Measured properties

Experiment gives EuTe (Fm-3m) a bulk modulus of 40 GPa.
Experiments find that SmS has a bulk modulus of 50.3 GPa.
Experiments find that CoO (isothermal) has a bulk modulus of 190.5 GPa.
Experiments find that CaCO3 (calcite, isotropic polycrystalline average) has a bulk modulus of 74.8 GPa.
Experiment gives MgSiO3 (Pnma, GdFeO3-type perovskite, isothermal, from high-pressure compression) a bulk modulus of 254 GPa.
Experiment gives Ti (commercial purity) a bulk modulus of 104 GPa.
Experiments find that NaCl (cubic, from single-crystal elastic constants) has a bulk modulus of 24.7 GPa.
Experiment gives Ge (from single-crystal stiffnesses, 298 K) a bulk modulus of 75 GPa.
Experiment gives ThO2 (Fm-3m, fluorite, from stiffness constants) a bulk modulus of 193 GPa.
Experiment gives CuCl (F-43m, cubic ZnS type, mean cation polyhedral modulus, equals crystal's by symmetry) a bulk modulus of 40 GPa.
Experiments find that ZnTe has a bulk modulus of 52 GPa.
Experiment gives Mg3.5AlSi3.5O12 (garnet) a bulk modulus of 173.1 GPa.